{"formula": "FeTiO3 (R-3, ilmenite, Fe2+, for Fe, 5 K)", "source": "experimental", "hyperfine field [kOe]": 43}
{"formula": "Fe2O3 (α, for Fe, 83 K)", "source": "experimental", "hyperfine field [kOe]": 542}
{"formula": "Co2MnSn (Sn site, for Sn)", "source": "experimental", "hyperfine field [kOe]": 105.2}
{"formula": "Ni3(Fe(CN)6)2 (for Fe, 4.2 K)", "source": "experimental", "hyperfine field [kOe]": 270}
{"formula": "CsFeS2 (for Fe, 13 K)", "source": "experimental", "hyperfine field [kOe]": 136}
{"formula": "EuZn5 (extrapolated to 0 K, for Eu, 0 K)", "source": "experimental", "hyperfine field [kOe]": 292}
{"formula": "Y2Co14B (site 16k1, for Co, 4.2 K)", "source": "experimental", "hyperfine field [kOe]": 158.4}
{"formula": "Fe0.25Co0.75 (for Co)", "source": "experimental", "hyperfine field [kOe]": 227}
{"formula": "Pd2MnSb (dilute Te impurity at Sb site, for Te, 4.2 K)", "source": "experimental", "hyperfine field [kOe]": 848}
{"formula": "NiMnSb (F-43m, C1_b, approximate rounded value, low temperature, for Sb)", "source": "experimental", "hyperfine field [kOe]": 300}
{"formula": "GdFe4Al8 (for Gd, 4.1 K)", "source": "experimental", "hyperfine field [kOe]": 188}
{"formula": "Cu2InMn (at 119Sn probe, for Sn, 77 K)", "source": "experimental", "hyperfine field [kOe]": 196}